composition & method & Young's modulus [GPa] \\
\hline
Ti (film, pulsed laser deposited at room temperature on steel, compressive residual stress, approximate, 298 K) & experiment & 110 \\
C (amorphous, film, diamond-like carbon, deposited at 1e-1 Pa) & experiment & 450 \\
HfB2 (ceramic) & experiment & 480 \\
KAl3Si3O10(OH)2 (muscovite) & experiment & 79 \\
SiC (ceramic, sintered with Al2O3 additive, high-purity beta-SiC powder, 1673 K) & experiment & 395 \\
Al (polycrystal, quasistatic, commercial heat-exchanger material, 425 K) & experiment & 72 \\
Si3N4 (ceramic, sintered with Y2O3 additive, contains glass phase) & experiment & 276 \\
Ta (433.3 K) & experiment & 202 \\